Values from experiment

| compound | unit cell, experimental |
|---|---|
| GeS (GeS type) | a = 10.44 Å, b = 3.647 Å, c = 4.299 Å |